Experimental results

compound, source, Néel temperature [K]
"MnCl2(H2O)4 (P21/c, monoclinic)", measured, 1.62
"Ca2FeMnO5 (Pnma, brownmillerite)", measured, 407
CoO (approximate value), measured, 300
ScMnO3 (hexagonal), measured, 130